Laboratory data

formula & method & magnetic order \\
\hline
YMn2Ge2 (Mn moments) & experiment & antiferromagnetic \\
CeVO3 (Pnma, GdFeO3-type perovskite, C-type spin order of V) & experiment & antiferromagnetic \\
Cu2GaMn (Fm-3m, L21 (Cu2AlMn type)) & experiment & ferromagnetic \\
PrVO3 (Pnma, GdFeO3-type perovskite, C-type spin order of V) & experiment & antiferromagnetic \\